Experimental results

compound	unit cell (experimental)
Ti0.85Rh0.15 (Im-3m, bcc (βTi))	a = 3.228 Å
CoGeTe (orthorhombic)	a = 6.189 Å